MnCl2(H2O)4 | experimental | density 2 g/cm³